Reported measurements

When AgHgSBr (orthorhombic) is measured, the unit cell is a = 9.648 Å, b = 4.661 Å, c = 9.426 Å.

Researchers measured Ag2Te (monoclinic) and found that its unit cell is a = 8.17 Å, c = 8.07 Å.

Researchers measured LiCrS2 and found that its unit cell is a = 3.464 Å, c = 6.037 Å.

When IrP2 (arsenopyrite, 298 K) is measured, the unit cell is a = 5.746 Å.

When Ce (Im-3m, δ, bcc, 1030 K) is measured, the unit cell is a = 4.12 Å.

When NiO (film, Al-doped, 6.5 at.% Al, sputtered, annealed 400 C) is measured, the unit cell is a = 4.21 Å.

When NiAs0.9Sb0.1 (P63/mmc, B8) is measured, the unit cell is a = 3.63 Å, c = 5.05 Å.

When Ba2Mn2Sb2O (P63/mmc) is measured, the unit cell is a = 4.71 Å, c = 20.04 Å.

When EuFCl (P4/nmm, PbFCl type) is measured, the unit cell is c = 6.984 Å.

Researchers measured La2O3 (A-type) and found that its unit cell is a = 3.939 Å, c = 6.128 Å.

Researchers measured CsTlF4 (TlAlF4-related, Pb2_1a setting) and found that its unit cell is a = 8.405 Å, b = 8.484 Å, c = 6.566 Å.

When ScEr3S6 (monoclinic) is measured, the unit cell is a = 10.74 Å, b = 11.04 Å, c = 3.82 Å.

When Er5Ir4Si10 (P4/mbm, Sc5Co4Si10 type) is measured, the unit cell is a = 12.54 Å, c = 4.208 Å.

When WO3 (powder, monoclinic) is measured, the unit cell is a = 7.319 Å, b = 7.556 Å, c = 7.722 Å.

Researchers measured SiO2 (tridymite, orthorhombic OP, high-temperature form, exists 105-180 C) and found that its unit cell is a = 26.171 Å, b = 4.986 Å.

When SrCeO3 (GdFeO3-type perovskite, ambient conditions) is measured, the unit cell is a = 6.009 Å, b = 6.148 Å, c = 8.583 Å.

When Pr0.5Sr0.5Mn0.75Fe0.25O3 (powder, orthorhombic perovskite, 298 K) is measured, the unit cell is a = 5.367 Å, b = 5.441 Å, c = 7.699 Å.

When NaCs2GaP2 (orthorhombic) is measured, the unit cell is a = 6.761 Å, b = 15.772 Å, c = 6.486 Å.

When Al2O3 (R-3c, corundum) is measured, the unit cell is a = 4.77 Å, c = 13.04 Å.

Researchers measured Cr2O3 (hexagonal) and found that its unit cell is a = 4.954 Å, c = 13.584 Å.

When Be2B (cubic) is measured, the unit cell is a = 4.67 Å.

Researchers measured Ni3(NO3)2(OH)4 (P-3m1, hexagonal, Ni(OH)2-derived, first of two probable crystallite types) and found that its unit cell is a = 3.07 Å.

Researchers measured Ca2H2Si2O7(H2O) (suolunite) and found that its unit cell is a = 11.15 Å, b = 19.67 Å, c = 6.08 Å.

Researchers measured Na2BeSiO4 (monoclinic, unique axis c, gamma 90.03 deg) and found that its unit cell is a = 7.022 Å, b = 9.933 Å, c = 4.96 Å.

When Mg8.42Fe0.56(SiO4)4F1.04(OH)0.93 (clinohumite, P21/b setting, a unique, alpha 100.786 deg) is measured, the unit cell is a = 4.744 Å, b = 10.25 Å, c = 13.664 Å.

When Fe0.1804Zn0.8196 (I-43m, Gamma (γ-brass)) is measured, the unit cell is a = 9.025 Å.

Researchers measured K2ZnCl4 (phase III, orthorhombic, 298 K) and found that its unit cell is a = 26.7 Å, b = 12.26 Å, c = 7.28 Å.

Researchers measured GaAs and found that its unit cell is a = 5.7 Å.

Researchers measured CrSBr (294 K) and found that its unit cell is c = 7.963 Å.

When (NH4)2Cd2(SO4)3 (cubic) is measured, the unit cell is a = 10.36 Å.

Researchers measured AgPbBiTe3 (cubic) and found that its unit cell is a = 6.29 Å.

When CaMnSiO4 (olivine, Pbnm setting, 298 K) is measured, the unit cell is a = 4.944 Å, b = 11.19 Å, c = 6.529 Å.